Laboratory data

composition & method & static permittivity \\
\hline
(K0.55Na0.45)0.965Li0.035Nb0.8Ta0.2O3 (at 1 kHz) & experiment & 1290 \\
CaSO4(H2O)2 (eps33 component, along c, 298 K) & experiment & 10.3 \\
Al2O3 (ceramic, at 1-30 GHz, 298 K) & experiment & 9 \\
Sm0.5Li0.275Na0.225TiO3 (perovskite, at 10 GHz) & experiment & 85 \\
RbI (Fm-3m, NaCl type) & experiment & 4.91 \\
CaNb2O6 (component 11, at 5-500 kHz, 298 K) & experiment & 22.8 \\
MgAl2O4 (Fd-3m, spinel) & experiment & 8.4 \\
CaLa8Ti9O31 (ceramic, at 3.65 GHz) & experiment & 48.6 \\